Measured properties

formula & method & magnetic order \\
\hline
Fe2O3 (α, easy-plane anisotropy) & experiment & antiferromagnetic \\
KO3 & experiment & antiferromagnetic \\
FeNi3 (Pm-3m, Cu3Au type) & experiment & ferromagnetic \\
TbPdSn (Pnma, TiNiSi type) & experiment & antiferromagnetic \\
CdFe2O4 (Fd-3m, spinel, normal spinel) & experiment & antiferromagnetic \\
NdS1.40 & experiment & ferromagnetic \\
Fe1.5Ni1.5P & experiment & ferromagnetic \\
NdZn2 (Imma, KHg2 type) & experiment & ferromagnetic \\
Ba3NbFe3Si2O14 (langasite, helical, spin-frustrated) & experiment & antiferromagnetic \\
KFeF3 (perovskite, G-type) & experiment & antiferromagnetic \\
LaOFeAs (stripe-type spin-density wave) & experiment & antiferromagnetic \\
Fe6.78S8 (Imm2, pyrrhotite-4C) & experiment & ferrimagnetic \\
CeAl2 (cubic) & experiment & antiferromagnetic \\
MnSeO3 (Pnma, orthorhombic, distorted perovskite type, with weak ferromagnetism) & experiment & antiferromagnetic \\
ErGaO3 (orthorhombic) & experiment & antiferromagnetic \\
LiFeSO4F (tavorite) & experiment & antiferromagnetic \\
NdFeSi (P4/nmm, PbFCl type) & experiment & ferromagnetic \\
MnAu2 (I4/mmm, tetragonal, helical) & experiment & antiferromagnetic \\
FeOOH (goethite, also weakly ferromagnetic) & experiment & antiferromagnetic \\
Co2NbGa & experiment & ferromagnetic \\
Ga0.93Mn0.07As (film, annealed 50 nm epitaxial layer on GaAs, hysteresis at 4 K) & experiment & ferromagnetic \\
UGe2 (oS12) & experiment & ferromagnetic \\
KNiF3 (cubic perovskite, G-type) & experiment & antiferromagnetic \\
DyBa2Cu3O7 (powder, Dy sublattice, moments along c) & experiment & antiferromagnetic \\
BiFeO3 (film, canted, with weak ferromagnetism) & experiment & antiferromagnetic \\
FeCr1.6In0.4S4 (Fd-3m, spinel) & experiment & ferrimagnetic \\
Fe2O3 (β) & experiment & antiferromagnetic \\
Sr2NiTeO6 (C2/m, monoclinic double perovskite) & experiment & antiferromagnetic \\
Er0.11Ho0.89Rh4B4 & experiment & ferromagnetic \\
CeMg3 & experiment & antiferromagnetic \\
Co90Zr10 (amorphous, down to 1.5 K) & experiment & ferromagnetic \\
LaMn7O12 (AA'3B4O12 ordered perovskite) & experiment & antiferromagnetic \\